Experimental results

Measurements on Pt (film, at 650 nm, freshly evaporated opaque film) yield a reflectance of 76.4 %.